Measured properties

SiO2 (β-tridymite, high-temperature form) by measurement -> density 2.2 g/cm³
Si (Fd-3m, diamond, X-ray density, 298 K) by measurement -> density 2.3 g/cm³
Ag3Pb2Sb3S8 (diaphorite) by measurement -> density 5.9 g/cm³
ZnS (P63mc, wurtzite, specific gravity of natural mineral) by measurement -> density 4 g/cm³
Ca(IO3)2(H2O) (P21/c, brüggenite, measured specific gravity) by measurement -> density 4.2 g/cm³
SnI2 by measurement -> density 5.3 g/cm³
Ca2Al2Si3O10(OH)2 (Pmna, prehnite) by measurement -> density 2.9 g/cm³
WI4 (288 to 298 K) by measurement -> density 5.2 g/cm³
Lu2Fe17 (P63/mmc, Th2Ni17 type, X-ray density) by measurement -> density 8.5 g/cm³
GaN (P63mc, wurtzite, approximate value) by measurement -> density 6.1 g/cm³
KH (cubic, 298 K) by measurement -> density 1.4 g/cm³
BaF2(HF)3 by measurement -> density 3.6 g/cm³
SiO2 (cristobalite, 298 K) by measurement -> density 2.3 g/cm³
Be3Al2Si6O18 (P6/mcc, beryl) by measurement -> density 2.8 g/cm³
ThSiSe (tetragonal, directly measured density) by measurement -> density 8 g/cm³
RbF (Fm-3m, rock-salt) by measurement -> density 3.7 g/cm³